compound & method & superconducting temperature [K] \\
\hline
In & experiment & 3.4 \\